{"formula": "SrC2 (cubic, high-temperature phase, stable above 370 C)", "source": "measured", "unit cell": "a = 6.25 Å"}
{"formula": "ZrO2 (powder, monoclinic, in oxidized Zr(Cr0.15Fe0.85)2 powder, 298 K)", "source": "measured", "unit cell": "a = 5.13 Å, b = 5.18 Å, c = 5.3 Å"}
{"formula": "KMnF4(H2O) (298 K)", "source": "measured", "unit cell": "a = 13.91 Å, b = 6.21 Å, c = 10.49 Å"}
{"formula": "Ni3N (hexagonal)", "source": "measured", "unit cell": "a = 2.67 Å, c = 4.31 Å"}